Task: give the experimental result for LaB6 (read from a figure, 298 K).
Answer: resistivity 10.9 μΩ cm

Task: give the experimental result for Ag (293 K).
Answer: resistivity 1.585 μΩ cm

Task: give the experimental result for Mo2B (293 K).
Answer: resistivity 40 μΩ cm

Q: What resistivity has been measured for Ni (673 K)?
A: 30.6 μΩ cm.

Q: What resistivity has been measured for Y (ideal, residual resistivity subtracted, 273 K)?
A: 53.7 μΩ cm.

Task: give the experimental result for Tl2Ba2CuO6 (optimally doped, in the basal plane, 300 K).
Answer: resistivity 450 μΩ cm

Task: give the experimental result for Pb0.357In0.643 (50 wt% In alloy, 300 K).
Answer: resistivity 28.1 μΩ cm

Task: give the experimental result for Os (residual resistivity subtracted, 100 K).
Answer: resistivity 1.9 μΩ cm

Task: give the experimental result for Ni (wrought metal, 293 K).
Answer: resistivity 6.84 μΩ cm

Q: What resistivity has been measured for Fe0.79B0.21 (amorphous)?
A: 191 μΩ cm.

Task: give the experimental result for Re.
Answer: resistivity 19.2 μΩ cm

Q: What resistivity has been measured for Be (along a, 298 K)?
A: 3.13 μΩ cm.

Q: What resistivity has been measured for ZrN (Fm-3m, rock-salt, bulk, approximate)?
A: 13.6 μΩ cm.

Task: give the experimental result for Rh (near room temperature, 298 K).
Answer: resistivity 4.51 μΩ cm

Task: give the experimental result for Na (93 K).
Answer: resistivity 1 μΩ cm

Task: give the experimental result for Sb (293 K).
Answer: resistivity 42.7 μΩ cm

Q: What resistivity has been measured for Nb0.7W0.3 (arc-cast)?
A: 23 μΩ cm.

Task: give the experimental result for Al (fcc, bulk).
Answer: resistivity 2.7 μΩ cm

Task: give the experimental result for Cu0.756Au0.244 (alloy, composition converted from wt%, 300 K).
Answer: resistivity 11.25 μΩ cm

Q: What resistivity has been measured for Sn (polycrystal, 373.2 K)?
A: 15.8 μΩ cm.

Q: What resistivity has been measured for Ce (Fm-3m, γ (fcc), 293 K)?
A: 73 μΩ cm.

Task: give the experimental result for Am (hexagonal close-packed, 298 K).
Answer: resistivity 66.7 μΩ cm

Q: What resistivity has been measured for Ca12Al14O32 (C12A7 electride, conductivity, fully electron-doped metallic electride, approximate, 298 K)?
A: 666.7 μΩ cm.

Q: What resistivity has been measured for Zr (polycrystal, 78.2 K)?
A: 7.3 μΩ cm.

Q: What resistivity has been measured for Cu (film, sputtered, 293 K)?
A: 2.1 μΩ cm.

Task: give the experimental result for Mg (polycrystal, 99.80% Mg purity, 293 K).
Answer: resistivity 4.46 μΩ cm

Task: give the experimental result for In.
Answer: resistivity 9.01 μΩ cm

Task: give the experimental result for CoGe2.
Answer: resistivity 35 μΩ cm

Q: What resistivity has been measured for Ga (ideal, residual resistivity subtracted, 295 K)?
A: 14.85 μΩ cm.

Q: What resistivity has been measured for Au0.6837Pd0.3163 (350 K)?
A: 13.45 μΩ cm.

Task: give the experimental result for Pb (fcc, conductivity, 273 K).
Answer: resistivity 20 μΩ cm

Task: give the experimental result for Fe (bcc, electrical conductivity, 273 K).
Answer: resistivity 8.85 μΩ cm